Values from experiment

- Sn: linear thermal expansion coefficient (experimental) 22.57 10⁻⁶/K
- Te (trigonal, in the basal plane, 293 K): linear thermal expansion coefficient (experimental) 29.6 10⁻⁶/K
- V (Im-3m, bcc, 293 to 993 K): linear thermal expansion coefficient (experimental) 9.7 10⁻⁶/K
- Hg (solid, along c, 150 K): linear thermal expansion coefficient (experimental) 49 10⁻⁶/K
- Al2O3 (ceramic, 99% purity): linear thermal expansion coefficient (experimental) 5.6 10⁻⁶/K
- Si (Fd-3m, diamond, 1400 K): linear thermal expansion coefficient (experimental) 4.6 10⁻⁶/K
- LaAlO3 (perovskite, average over range, 298 to 1273 K): linear thermal expansion coefficient (experimental) 10.8 10⁻⁶/K
- CdTe (300 K): linear thermal expansion coefficient (experimental) 4.96 10⁻⁶/K
- Y2O3 (1673 K): linear thermal expansion coefficient (experimental) 8.8 10⁻⁶/K
- Si3N4 (ceramic, α and β mixture, hot isostatically pressed, Mg, Fe, Al, W impurities): linear thermal expansion coefficient (experimental) 3.5 10⁻⁶/K
- Ni (polycrystal, cast and annealed, 99.4% Ni, 293 to 773 K): linear thermal expansion coefficient (experimental) 15.2 10⁻⁶/K
- Y3Fe5O12 (garnet): linear thermal expansion coefficient (experimental) 10.4 10⁻⁶/K